Values from experiment

Ta (polycrystal, annealed bulk) was studied experimentally, and its Vickers hardness equals 87 kgf/mm².